Reported measurements

WC (Fm-3m, B1 (NaCl)) by measurement -> superconducting temperature 10 K
La1.8Sr0.2CuO4 by measurement -> superconducting temperature 27 K
TaN (Fm-3m, NaCl type, 2% vacancies) by measurement -> superconducting temperature 6.5 K
SrTiO3 (oxygen-deficient (reduced), approximate value) by measurement -> superconducting temperature 0.5 K
Nb0.974O0.026 (2.6 at.% interstitial O, quenched from 1000 C) by measurement -> superconducting temperature 7 K
MgB2 (P6/mmm, film, AlB2 type, approximate, maximum, MBE film) by measurement -> superconducting temperature 35 K
Hg4Na by measurement -> superconducting temperature 3.05 K
La1.82Ca1.18Cu2O6.02 by measurement -> superconducting temperature 52.4 K
TlBa2Ca3Cu4O11 by measurement -> superconducting temperature 108 K
RuSr1.5Ca0.5PbCu2O8 (ceramic, tetragonal Ru-1212 type, onset; oxygen deficient, 8-delta) by measurement -> superconducting temperature 35 K
HoMo6S8 (Chevrel phase, upper transition of reentrant superconductor; normal again below 0.65 K) by measurement -> superconducting temperature 1.6 K
HoBa2Cu3O7 (nominal O7) by measurement -> superconducting temperature 92.2 K